Values from experiment

formula, source, Debye temperature [K]
NaCl, experimental, 292
"YbB6 (derived from measured elastic constants, elastic, 298 K)", experimental, 265
NaI (cubic), experimental, 164
"Rh (low-temperature limit, calorimetric, 0 K)", experimental, 480
"In (I4/mmm, face-centred tetragonal, 0 K)", experimental, 109
Cr, experimental, 589
"K0.9Mo6O17 (purple bronze, calorimetric)", experimental, 320
"Mg (from heat capacity fit near room temperature, calorimetric)", experimental, 330
"KI (from elastic constants extrapolated to 0 K, elastic, 0 K)", experimental, 131
Na (low-temperature value), experimental, 158
"La2O2SO4 (powder, common value for Y, La, Eu compounds, ±50 K, calorimetric)", experimental, 360
"MnO (Fm-3m, rock salt, Hill average from single-crystal constants, elastic, 280 K)", experimental, 537